Measured properties

formula & method & cohesive energy [kcal/mol] \\
\hline
Ag (enthalpy of formation of gaseous atoms, 298 K) & experiment & 68 \\
Rb (bcc, sublimation enthalpy) & experiment & 20.5 \\
K (atomization energy of the metal) & experiment & 21.4 \\
Li2Se (298 K) & experiment & 224 \\
Po (enthalpy of atomisation at 298 K, 298 K) & experiment & 34.5 \\
U (heat of sublimation to free atoms, 298 K) & experiment & 117 \\
K (298 K) & experiment & 22.6 \\
GaN (atomization energy per formula unit) & experiment & 205.6 \\
Rb (heat of sublimation at 298 K, 298 K) & experiment & 20.51 \\
Lu (enthalpy of formation of the gaseous atom at 0 K, 0 K) & experiment & 102.24 \\
Sm (sublimation enthalpy at 298 K, 298 K) & experiment & 49.6 \\
Na (Im-3m, bcc, heat of atomization at 0 K, 0 K) & experiment & 25.9 \\
Sc (enthalpy of atomization) & experiment & 91 \\
Be (heat of atomization at 25 C, 298 K) & experiment & 76.63 \\
Na (atomisation enthalpy at 300 K, 300 K) & experiment & 26 \\
Ga (A11, latent heat of sublimation) & experiment & 66 \\
Li (Im-3m, A2, heat of sublimation at 298 K, 298 K) & experiment & 38.1 \\
C (standard enthalpy of formation of gaseous atoms) & experiment & 171.3 \\
Ge (heat of sublimation) & experiment & 89.3 \\
Nd (hexagonal, heat of sublimation) & experiment & 75.6 \\
Tl (heat of sublimation, 0 K) & experiment & 43 \\
Se & experiment & 54.3 \\
Nd (sublimation enthalpy at 0 K, 0 K) & experiment & 76.6 \\
Sc (standard enthalpy of atomization at 298 K, 298 K) & experiment & 93 \\